Reported measurements

ZnO (P63mc, wurtzite, 293 K) by measurement -> linear thermal expansion coefficient 4.3 10⁻⁶/K
ZnS (α (hexagonal), along c) by measurement -> linear thermal expansion coefficient 4.6 10⁻⁶/K